Measured properties

Experiments find that SnTe (rock salt, 4 K) has a zone-centre TO phonon of 3.2 meV. Experiments find that GaAs has a zone-centre TO phonon of 33.17 meV.